[measured] Te (3s, for Te): core-level binding energy = 1006 eV
[measured] Zn(OH)2 (film, O 1s, component peak in chemical-bath ZnS(O,OH) film on Ni, for O): core-level binding energy = 531.2 eV
[measured] Cu2O (film, 1s, MOCVD film, for O): core-level binding energy = 530.5 eV
[measured] CaCl2 (2p1/2, for Ca): core-level binding energy = 351 eV
[measured] S (2p1/2, from valence band top, for S): core-level binding energy = 163.6 eV
[measured] Pd (3d5/2, for Pd): core-level binding energy = 335.6 eV
[measured] ZrN (film, N 1s, fitted component in mixed oxide-nitride coating, after sputtering, for N): core-level binding energy = 397.9 eV
[measured] C (amorphous, film, ta-C, 1s, peak centre, doped with 1.65 at% B, for C): core-level binding energy = 284.75 eV
[measured] KBF4 (powder, 2p3/2, relative to vacuum, charging-corrected with C 1s = 290.0 eV, for K): core-level binding energy = 299.3 eV
[measured] Zr (2p3/2, for Zr): core-level binding energy = 2223 eV
[measured] Fe (L3 (2p3/2), relative to Fermi level, for Fe): core-level binding energy = 706.3 eV
[measured] MnB (powder, B 1s, C 1s reference at 284 eV, for B): core-level binding energy = 187.7 eV
[measured] Ce (3p1/2, for Ce): core-level binding energy = 1274 eV
[measured] GaN (film, 3d5/2, relative to valence band edge, for Ga): core-level binding energy = 17.6 eV
[measured] K2NbF7 (powder, 2p3/2, relative to vacuum, charging-corrected with C 1s = 290.0 eV, for K): core-level binding energy = 298.5 eV
[measured] CuFeS2 (chalcopyrite, Fe 2p, unleached mineral surface, C 1s at 284.6 eV, for Fe): core-level binding energy = 709.8 eV
[measured] YBa2Cu3O7 (Cu 2p3/2 main peak, for Cu, 300 K): core-level binding energy = 933.8 eV
[measured] Mg2Ni (1s, relative to Fermi level, for Mg): core-level binding energy = 1303.2 eV
[measured] Y0.50Ca0.50MnO3 (3d5/2, C 1s at 284.8 eV, for Y): core-level binding energy = 156.5 eV
[measured] KI (4s1/2, for I): core-level binding energy = 186.4 eV
[measured] Ni (3s, for Ni): core-level binding energy = 110.8 eV
[measured] K2SnBr6 (3d5/2, for Sn): core-level binding energy = 488.1 eV
[measured] Ca (3s, for Ca): core-level binding energy = 44.4 eV
[measured] La2O3 (3d5/2 main peak, lower energy of two, for La): core-level binding energy = 836 eV